Experimental results

## Am2O3 (298 K)
Experimental results
formation enthalpy: -1690.4 kJ/mol

## Ta2O5 (298 K)
Experimental results
formation enthalpy: -2000 kJ/mol

## Sr(IO3)2 (298 K)
Experimental results
formation enthalpy: -1019.2 kJ/mol

## SrSeO4 (298 K)
Experimental results
formation enthalpy: -1142.6 kJ/mol

## CuCr2O4 (298 K)
Experimental results
formation enthalpy: -1293 kJ/mol

## CoBr2 (P-3m1, C6, 298 K)
Experimental results
formation enthalpy: -220.9 kJ/mol

## AlNi (298 K)
Experimental results
formation enthalpy: -134 kJ/mol

## Na2SnO3
Experimental results
formation enthalpy: -1154 kJ/mol